composition, source, work function [eV]
"LaB6 ((100) face, effective work function, bulk B/La = 5.74, 1600 K)", measured, 2.71
PrB6 (Richardson work function), measured, 3.46
Cu2O, measured, 4.9
ThO2 (apparent (Richardson) work function), measured, 2.67
"Zr0.69O0.31 (α, O solid solution in α-Zr, 31 at.% O, 2043 K)", measured, 3.95
"Pd (polycrystal, outgassed and annealed at high temperature in high vacuum)", measured, 5
Rb (approximate), measured, 2.13
Pt, measured, 5.85
"YbB12 (compact sample, effective value at 1900 K, 1900 K)", measured, 4.2
LaB6 (extrapolated to 0 K; increases linearly with temperature), measured, 2.68
ScB2 (298 K), measured, 2.9
CeB6 (effective Richardson value), measured, 2.6
W ((433) face), measured, 4.2
TiN, measured, 3.74
Eu, measured, 2.54
"Pr0.91La0.09B6 (effective thermionic work function, activated at 1923 K, bulk composition, 1873 K)", measured, 2.94